Measured properties

Task: give the experimental result for Ca4Fe19O32 (orthorhombically deformed spinel).
Answer: unit cell a = 8.59 Å, b = 25.08 Å, c = 9.78 Å

Task: give the experimental result for Fe2O3 (maghemite (γ), tetragonal).
Answer: unit cell a = 8.347 Å, c = 25.01 Å

Q: What unit cell has been measured for CaCoO3 (Pm-3m, cubic perovskite)?
A: a = 3.734 Å.

Task: give the experimental result for H2O (P41212, ice IX, data reduced to 1 atm, 110 K).
Answer: unit cell a = 6.73 Å, c = 6.83 Å

Q: What unit cell has been measured for Nd0.5Gd1.5Fe16CoN2.9 (R-3m, powder, Th2Zn17 type, 298 K)?
A: a = 8.795 Å, c = 12.56 Å.

Q: What unit cell has been measured for SbCl3F2 (I4)?
A: a = 12.81 Å, c = 7.282 Å.

Q: What unit cell has been measured for VO2 (P42/mnm, rutile, high-temperature metallic phase)?
A: a = 4.554 Å, c = 2.856 Å.

Q: What unit cell has been measured for Ag2ZnGeS4 (tetragonal)?
A: c = 10.332 Å.

Task: give the experimental result for HgI2 (yellow).
Answer: unit cell b = 13.8 Å

Task: give the experimental result for Hg7InS6Cl5 (triclinic).
Answer: unit cell a = 7.374 Å, b = 10.452 Å, c = 13.752 Å

Task: give the experimental result for Ca2Al2FeSi3O13H (epidote).
Answer: unit cell a = 8.98 Å, b = 5.64 Å, c = 10.22 Å

Q: What unit cell has been measured for Gd(OH)2Cl (1s monoclinic)?
A: c = 6.715 Å.

Task: give the experimental result for NiUO4 (powder, β).
Answer: unit cell a = 6.472 Å, b = 6.87 Å, c = 6.472 Å

Q: What unit cell has been measured for Po (simple cubic)?
A: a = 3.35 Å.

Task: give the experimental result for Bi2S3 (bismuthinite, stibnite type).
Answer: unit cell a = 11.115 Å, b = 11.25 Å, c = 3.97 Å

Task: give the experimental result for BaGeOS2 (orthorhombic).
Answer: unit cell c = 12.091 Å